The energy gap is 0.14 eV for tantalum trisulfide and 4.1 eV for barium thioaluminate (BaAl2S4).